Researchers measured Ni (99.9% pure, 293 K) and found that its density is 8906 kg/m³.